Experimental results

NpAl2 (Fd-3m, cubic Laves phase (MgCu2 type)) | experimental | Curie temperature 56 K
Dy (α, mean of cooling and warming) | experimental | Curie temperature 90.5 K
Fe2VO4 (spinel) | experimental | Curie temperature 440 K
Mn0.5Cr0.5O2 (tetragonal) | experimental | Curie temperature 390 K
YFe0.9Mn0.1O3 (weak ferromagnet (canted antiferromagnet)) | experimental | Curie temperature 592 K
Bi1.9Cr0.1Se3 (film, 50 quintuple layer MBE film) | experimental | Curie temperature 35 K
La0.9Nd0.1Fe12B6 (low field, first-order transition) | experimental | Curie temperature 58 K
ErAl2 (Laves phase) | experimental | Curie temperature 10 K
Y2Fe17 (hexagonal, approximate) | experimental | Curie temperature 325 K
La0.7Ca0.15Sr0.15Mn0.9Ga0.1O3 (R-3c, polycrystal, rhombohedral perovskite, in 0.05 T) | experimental | Curie temperature 244.5 K
Zn0.944Mn0.056GeP2 (chalcopyrite, insulating, sealed ampoule growth) | experimental | Curie temperature 312 K
La0.6Ca0.4MnO3 (Pnma, ceramic, orthorhombic perovskite, in 0.1 T field) | experimental | Curie temperature 270 K
Co17Y2 | experimental | Curie temperature 1199 K
GdAl2 | experimental | Curie temperature 167 K
SmCo2.5Ni2.5 | experimental | Curie temperature 508 K
Gd4Sb3 (I-43d, anti-Th3P4 type) | experimental | Curie temperature 260 K